## Pd5As2 (polycrystal, hexagonal cell with c = 27.523 A)
Experimental results
density: 10.72 g/cm³

## PbCrO4 (P21/c, crocoite, mean value for natural mineral)
Experimental results
density: 5.99 g/cm³

## Si3N4 (ceramic, β, no additive, hot-pressed at 3 GPa, relative density 1.00)
Experimental results
density: 3.19 g/cm³

## LaBO3 (P21/m, high-temperature monoclinic, X-ray density)
Experimental results
density: 5.12 g/cm³

## K3Ga3Ge7Se20 (monoclinic, from X-ray cell, 153 K)
Experimental results
density: 4.191 g/cm³

## Cr2(SO4)3 (298 K)
Experimental results
density: 3.01 g/cm³

## ZnAl2S4 (P63mc, wurtzite)
Experimental results
density: 2.65 g/cm³

## CaSO4(H2O)0.5 (α-hemihydrate)
Experimental results
density: 2.757 g/cm³